Values from experiment

## SrTe (at 589 nm)
Experimental results
refractive index: 2.408

## Si (Fd-3m, at 1078 nm, diamond cubic)
Experimental results
refractive index: 3.55

## GaSe (THz range, in the basal plane)
Experimental results
refractive index: 3.25

## Ca3PbZn4(SiO4)4 (P21/m, at 589 nm, esperite, greatest principal value)
Experimental results
refractive index: 1.774